Laboratory data

Experiments find that V1.94Cr0.06O3 (along a) has a linear thermal expansion coefficient of 10 10⁻⁶/K.

Experiment gives SnO2 a linear thermal expansion coefficient of 4.1 10⁻⁶/K.

Experiments find that Yb (12 K) has a linear thermal expansion coefficient of 2.3 10⁻⁶/K.

Experiments find that Mg2SiO4 (forsterite, 298 to 1273 K) has a linear thermal expansion coefficient of 11.7 10⁻⁶/K.

Experiments find that BeAl2O4 (Pnma, chrysoberyl, principal axis 3) has a linear thermal expansion coefficient of 5.2 10⁻⁶/K.

Experiment gives Cd (polycrystal, wrought, 293 to 373 K) a linear thermal expansion coefficient of 29.8 10⁻⁶/K.

Experiments find that SiC (substrate material) has a linear thermal expansion coefficient of 3.8 10⁻⁶/K.

Experiments find that Sn (423 K) has a linear thermal expansion coefficient of 26.7 10⁻⁶/K.

Experiment gives Fe (bcc, high purity, 273 to 373 K) a linear thermal expansion coefficient of 12.1 10⁻⁶/K.

Experiments find that HfC (polycrystal, 298 to 1273 K) has a linear thermal expansion coefficient of 6.3 10⁻⁶/K.

Experiments find that Y (hexagonal, 673 K) has a linear thermal expansion coefficient of 10.8 10⁻⁶/K.

Experiment gives AlN (ceramic, commercial sintered ceramic) a linear thermal expansion coefficient of 5.2 10⁻⁶/K.

Experiment gives La0.9Sr0.1MnO3 (in air, oxygen content 3-δ, 300 to 1270 K) a linear thermal expansion coefficient of 9.9 10⁻⁶/K.

Experiments find that AuZn (500 K) has a linear thermal expansion coefficient of 19 10⁻⁶/K.

Experiments find that SiC (ceramic, about 98% pure, 298 to 673 K) has a linear thermal expansion coefficient of 3.7 10⁻⁶/K.

Experiments find that HfN (cubic) has a linear thermal expansion coefficient of 6.9 10⁻⁶/K.

Experiment gives Y2O3 (1673 K) a linear thermal expansion coefficient of 8.8 10⁻⁶/K.

Experiments find that Sn19.3Cu1.7Zn3P19.9I8 (clathrate-I) has a linear thermal expansion coefficient of 10 10⁻⁶/K.

Experiment gives GaAs (300 K) a linear thermal expansion coefficient of 6.03 10⁻⁶/K.

Experiment gives RbI (Fm-3m, NaCl structure, 300 K) a linear thermal expansion coefficient of 38 10⁻⁶/K.

Experiments find that Cu9Al4 (P-43m, D8_3) has a linear thermal expansion coefficient of 17.6 10⁻⁶/K.

Experiment gives Mg2Al4Si5O18 (hexagonal cordierite (indialite structure), average over axes, (2a+c)/3, 298 to 912 K) a linear thermal expansion coefficient of 2.27 10⁻⁶/K.

Experiment gives Er (close packed hexagonal, 298 to 1273 K) a linear thermal expansion coefficient of 12.8 10⁻⁶/K.

Experiment gives Ti (923 K) a linear thermal expansion coefficient of 12 10⁻⁶/K.